Laboratory data

NbN (δ') was studied experimentally, and its unit cell equals a = 2.97 Å, c = 5.55 Å.
V0.47Te0.53 (P63/mmc, NiAs type, NiAs-type VTe phase at 53 at.% Te) was studied experimentally, and its unit cell equals a = 3.94 Å, c = 6.13 Å.
As measured, MnB (orthorhombic) is found to have a unit cell of a = 5.56 Å, b = 2.98 Å, c = 4.14 Å.
As measured, Tl3Rh(NO2)6 is found to have a unit cell of a = 10.91 Å.
Zn0.6Ge0.4Fe0.8Mn1.2O4 (Fd-3m, spinel) was studied experimentally, and its unit cell equals a = 8.37 Å.
Be3Al2(SiO3)6 (P6/mcc, beryl) was studied experimentally, and its unit cell equals a = 9.21 Å, c = 9.19 Å.
WRe3 (I-43m, α-Mn type) was studied experimentally, and its unit cell equals a = 9.6 Å.
As measured, CaSnS3 (film, orthorhombic) is found to have a unit cell of a = 6.69 Å, b = 7.08 Å, c = 11.29 Å.
As measured, Mg5Si8O20(OH)2(H2O)8 (powder, palygorskite, orthorhombic Pbmn polytype) is found to have a unit cell of a = 12.67 Å, b = 17.88 Å, c = 5.24 Å.
(UO2)3O(OH)3(H2O)6(NO3)(H2O)4 was studied experimentally, and its unit cell equals a = 8.03 Å, b = 11.28 Å, c = 12.35 Å.
GdCrB4 (298 K) was studied experimentally, and its unit cell equals b = 11.53 Å.
As measured, Rb2PdF6 (hexagonal) is found to have a unit cell of a = 5.98 Å, c = 9.7 Å.